When NiTe2 (P-3m1, melonite) is measured, the unit cell is a = 3.843 Å, c = 5.265 Å.